Reported measurements

Task: give the experimental result for Na2B4O5(OH)4(H2O)8 (at 589 nm, borax, single listed value).
Answer: refractive index 1.47

Task: give the experimental result for CuI (F-43m, at 535 nm, marshite, zincblende).
Answer: refractive index 2.385

Q: What refractive index has been measured for BaF2 (at 2300 nm)?
A: 1.46.

Q: What refractive index has been measured for CsAl(SeO4)2(H2O)12 (at 589 nm)?
A: 1.4865.